Laboratory data

Sb2O3 (orthorhombic, greatest principal value) | experimental | refractive index 2.35
MnSO4(H2O)5 (triclinic, white light, greatest principal value) | experimental | refractive index 1.514
Mg(OH)2 (at 589 nm, hexagonal) | experimental | refractive index 1.57
LiNbO3 (at 1064.2 nm, doped with 5 mol% MgO, Li/Nb = 0.97, in the basal plane) | experimental | refractive index 2.2272
BaF2 (infrared window material, rounded) | experimental | refractive index 1.5
RbH2PO4 (at 532.1 nm, in the basal plane) | experimental | refractive index 1.5106
Zn3AgInS5 (at 532 nm, hexagonal, along c) | experimental | refractive index 2.5
NH4HCO3 (at 589 nm, orthorhombic, middle principal value) | experimental | refractive index 1.5358
Ca15(CO3)5.5(SiO3)8.5SO4(H2O)15 (at 589 nm, birunite) | experimental | refractive index 1.527
GaAs (at 1000 nm) | experimental | refractive index 3.49
Rb (at 633 nm) | experimental | refractive index 0.08
KAlSi2O6 (at 589 nm, leucite, isometric, 1023 K) | experimental | refractive index 1.495